BiCuTeO
Gap: 0.4 eV

BaCuTeF
Gap: 2.3 eV